Reported measurements

Experiment gives CdGeAs2 a melting point of 943 K.